Measurements on FeO (298 K) yield a heat capacity of 48.12 J/(mol K). Measurements on NH4Br (solid, 298 K) yield a heat capacity of 96.23 J/(mol K). By experiment, one obtains for K (1858 data) a heat capacity of 27.73 J/(mol K). By experiment, one obtains for S (mean over 0-100 C, 273 to 373 K) a heat capacity of 22.4 J/(mol K). By experiment, one obtains for (NH4)2HPO4 (298 K) a heat capacity of 179.16 J/(mol K). Measurements on Ag (fcc, 273 K) yield a heat capacity of 25 J/(mol K). By experiment, one obtains for RbBr (283 K) a heat capacity of 51.4 J/(mol K). By experiment, one obtains for Sn (tetragonal) a heat capacity of 27.3 J/(mol K). By experiment, one obtains for P (white (α-P4), 298 K) a heat capacity of 23.84 J/(mol K). By experiment, one obtains for B a heat capacity of 11.31 J/(mol K). Measurements on MgCl2 (273 K) yield a heat capacity of 76.55 J/(mol K). Measurements on As (gray, 293 K) yield a heat capacity of 25.7 J/(mol K). By experiment, one obtains for SiO2 (amorphous, at 273 or 293 K) a heat capacity of 45.9 J/(mol K). Measurements on Am yield a heat capacity of 26.7 J/(mol K). Measurements on Al (interpolated between 295.94 and 301.60 K, 300 K) yield a heat capacity of 24.43 J/(mol K). By experiment, one obtains for WCl6 (298 K) a heat capacity of 175 J/(mol K). By experiment, one obtains for U (293 K) a heat capacity of 26.92 J/(mol K). Measurements on Mg (room temperature or 0-100 C mean) yield a heat capacity of 25.4 J/(mol K). By experiment, one obtains for Th (α, 298 K) a heat capacity of 26.23 J/(mol K). By experiment, one obtains for Sb (298 K) a heat capacity of 25.33 J/(mol K). Measurements on B (300 K) yield a heat capacity of 11.08 J/(mol K). By experiment, one obtains for Al (source labels it c_v, 300 K) a heat capacity of 24.3 J/(mol K). By experiment, one obtains for CuSO4(H2O)5 (273 K) a heat capacity of 267.5 J/(mol K). Measurements on CaSO4(H2O)2 (gypsum, 295 K) yield a heat capacity of 184.2 J/(mol K). Measurements on YBa2Cu3O7 (approximate value, nominal oxygen content, 298 K) yield a heat capacity of 290 J/(mol K). By experiment, one obtains for Cr (298 K) a heat capacity of 23.55 J/(mol K). By experiment, one obtains for As2O3 (Fd-3m, arsenolite, 298 K) a heat capacity of 95.65 J/(mol K). By experiment, one obtains for Si (polycrystal) a heat capacity of 19.66 J/(mol K). Measurements on Rb (Im-3m, bcc, 298.15 K) yield a heat capacity of 31.062 J/(mol K). Measurements on V (293 to 373 K) yield a heat capacity of 24.8 J/(mol K). Measurements on Mo3Si (298 K) yield a heat capacity of 93.1 J/(mol K). Measurements on Pb(BO2)2 (298 K) yield a heat capacity of 107.1 J/(mol K).